ZnSe (acceptor, for N) by measurement -> defect level above the valence band 111 meV
ZnSe (acceptor, Na-implanted, for Na) by measurement -> defect level above the valence band 110 meV
GaAs (acceptor, Ga site, for Zn) by measurement -> defect level above the valence band 31.4 meV
SiC (P63mc, 6H, acceptor, h site, tentative assignment, for B, 150 to 320 K) by measurement -> defect level above the valence band 360 meV
GaN (acceptor, Ga site, approximate, low-doping limit, for Mg) by measurement -> defect level above the valence band 208 meV
GaAs (acceptor, for Cd, 5 K) by measurement -> defect level above the valence band 34.7 meV
GaAs (acceptor on As site, for Sn) by measurement -> defect level above the valence band 171 meV
Si (acceptor, for In) by measurement -> defect level above the valence band 157 meV
GaAs (acceptor, approximate, for Mn) by measurement -> defect level above the valence band 110 meV
Ge (acceptor, for Ga) by measurement -> defect level above the valence band 10.97 meV
ZnTe (acceptor, anion site, for P) by measurement -> defect level above the valence band 63 meV
Hg0.61Cd0.39Te (film, acceptor, As on Te site, ion-implanted and annealed, approximate, for As) by measurement -> defect level above the valence band 31.5 meV
GaN (acceptor on Ga site, low concentration, for Zn) by measurement -> defect level above the valence band 340 meV
Ge (acceptor, substitutional, at liquid-helium temperature, for Tl) by measurement -> defect level above the valence band 13.1 meV
Ge (acceptor, 0/-, substitutional, for Ga) by measurement -> defect level above the valence band 11.3 meV
Ge (acceptor, substitutional, for Ga) by measurement -> defect level above the valence band 10.8 meV
SiC (F-43m, zincblende, acceptor, C site, for B) by measurement -> defect level above the valence band 735 meV
Si ((+/0), hole trap activation energy, for divacancy) by measurement -> defect level above the valence band 210 meV
Ge (acceptor, for Zn) by measurement -> defect level above the valence band 95 meV